Task: give the experimental result for C (graphite, pyrolytic graphite, in the basal plane, 700 K).
Answer: thermal conductivity 7.9 W/(cm K)

Task: give the experimental result for Mo (provisional value, 298.2 K).
Answer: thermal conductivity 1.38 W/(cm K)

Q: What thermal conductivity has been measured for BN (polycrystal, hexagonal, pyrolytic BN, along c, 473 K)?
A: 0.026 W/(cm K).

Q: What thermal conductivity has been measured for SnO2 (ceramic, 98 wt% SnO2, bulk density 6.5 g/cm3, 423.5 K)?
A: 0.238 W/(cm K).

Q: What thermal conductivity has been measured for Au (90 K)?
A: 3 W/(cm K).

Q: What thermal conductivity has been measured for Os (P63/mmc, hcp, 300 K)?
A: 0.88 W/(cm K).

Q: What thermal conductivity has been measured for CrSi2 (298 K)?
A: 0.071 W/(cm K).

Q: What thermal conductivity has been measured for Tl (polycrystal, 373.2 K)?
A: 0.443 W/(cm K).

Task: give the experimental result for Fe (1000 K).
Answer: thermal conductivity 0.325 W/(cm K)

Task: give the experimental result for ZrO2.
Answer: thermal conductivity 0.041 W/(cm K)

Q: What thermal conductivity has been measured for SiC (300 K)?
A: 4.9 W/(cm K).

Task: give the experimental result for SrTiO3 (94% dense, 298.2 K).
Answer: thermal conductivity 0.0724 W/(cm K)